Laboratory data

Ni (Fm-3m, fcc, for H) was studied experimentally, and its diffusion prefactor D0 equals 0.00204 cm²/s.
As measured, Ti (for H, 923 to 1273 K) is found to have a diffusion prefactor D0 of 0.0057 cm²/s.
Pr (for Ag, 880 to 1040 K) was studied experimentally, and its diffusion prefactor D0 equals 0.14 cm²/s.
As measured, Ni (chemical interdiffusion, 0-0.93 at% Mo, for Mo, 1423 to 1673 K) is found to have a diffusion prefactor D0 of 3 cm²/s.
As measured, CaFe2O4 (self-diffusion, for Fe, 1163 to 1413 K) is found to have a diffusion prefactor D0 of 3.2 cm²/s.
UO2.1 (for O, 773 to 1073 K) was studied experimentally, and its diffusion prefactor D0 equals 0.00027 cm²/s.
As measured, SiO2 (amorphous, film, implanted, wet oxygen ambient, for Sb) is found to have a diffusion prefactor D0 of 1.2e-07 cm²/s.
As measured, Fe0.95V0.05 (polycrystal, for V, 1273 to 1723 K) is found to have a diffusion prefactor D0 of 3 cm²/s.